Reported measurements

compound & method & static permittivity \\
\hline
La2O3 (at 0.5 to 1.5 MHz, 293 K) & experiment & 20.8 \\
PbZr0.4Ti0.6O3 (film, at zero DC field, poled epitaxial film on SrTiO3 (100), along [001]) & experiment & 169 \\
BiNbO4 (ceramic, at microwave frequency, Nb may be partly substituted by V) & experiment & 43 \\
Bi0.86Sm0.14FeO3 (film, approximate, thin film at phase boundary) & experiment & 400 \\
BaTiO3 (ceramic, laminate, 0.103 mol% Nd, 0.10 wt% MnO, 0.1 wt% SiO2 added) & experiment & 2223 \\
Li2B4O7 (constant strain (clamped), along a, 298 K) & experiment & 8.91 \\
SiC (300 K) & experiment & 10.2 \\
La0.9Mg0.35Ti0.65O3 (ceramic, at 6.3 GHz) & experiment & 33 \\